As measured, HgTe (4.7e+17 carriers per cm³, at Fermi level, degenerate n-type, 4 K) is found to have an electron mass of 0.035 m_e.